According to lab measurements, Al2Si2O5(OH)4 (at 589 nm, dickite, single value for birefringent mineral) has a refractive index of 1.56.

In the laboratory, YPO4 (at 589 nm, xenotime, mineral) shows a refractive index of 1.72.

According to lab measurements, As2S3 (at 589 nm, orpiment, middle principal value) has a refractive index of 2.8.

According to lab measurements, ZnTe (F-43m, sphalerite, average between LO phonon and gap (n infinity), 298 K) has a refractive index of 2.71.

According to lab measurements, SrWO4 (I41/a, at 808 nm, scheelite, along c) has a refractive index of 1.8678.

In the laboratory, GaP (at 590 nm, average of ten prisms, undoped to 1e18 cm-3 doped, 297.65 K) shows a refractive index of 3.3675.

According to lab measurements, Na6Mg2(SO4)(CO3)4 (Fd-3, at 589 nm, tychite, artificial crystal) has a refractive index of 1.51.

According to lab measurements, ThSiO4 (I41/amd, thorite, in the basal plane) has a refractive index of 1.823.

In the laboratory, Al2O3 (R-3c, sapphire, slow axis, in the basal plane) shows a refractive index of 1.768.

In the laboratory, LiAlSi4O10 (at 589 nm, petalite, natural crystal, greatest principal value) shows a refractive index of 1.516.

In the laboratory, LiIO3 (hexagonal, along c) shows a refractive index of 1.734.

According to lab measurements, KAlSiO4 (at 589 nm, kaliophilite, in the basal plane) has a refractive index of 1.532.

According to lab measurements, CaMg(CO3)2 (at 589 nm, dolomite, natural crystal, in the basal plane) has a refractive index of 1.692.

According to lab measurements, KFe3AlSi3O10(OH)2 (at 589 nm, annite, least principal value) has a refractive index of 1.625.

According to lab measurements, SrTiO3 (at 589 nm, perovskite) has a refractive index of 2.41.

According to lab measurements, Ca0.4Fe1.6Si2O6 (at 589 nm, clinopyroxene, greatest principal value) has a refractive index of 1.776.

In the laboratory, (NH4)2Mg(SO4)2(H2O)6 (P21/c, at 589 nm, boussingaultite, natural crystals, middle principal value) shows a refractive index of 1.472.

In the laboratory, Ag4CuI5 (at 589 nm, miersite) shows a refractive index of 2.2.

According to lab measurements, KAlSi3O8 (at 589 nm, orthoclase, mean index, yellow variety, contains iron) has a refractive index of 1.525.

In the laboratory, CaMgSi2O6 (C2/c, at 589 nm, diopside, natural, near-pure, 0.12% Al2O3, 0.24% Fe2O3, least principal value) shows a refractive index of 1.663.

According to lab measurements, CuGaS2 (at 600 nm, in the basal plane) has a refractive index of 2.6983.

In the laboratory, K2Fe(SO4)2(H2O)6 (at 589 nm, monoclinic, greatest principal value) shows a refractive index of 1.497.

According to lab measurements, Rh (at 633 nm) has a refractive index of 2.16.

In the laboratory, SiO2 (amorphous, film, CVD film, about 9 at.% H) shows a refractive index of 1.46.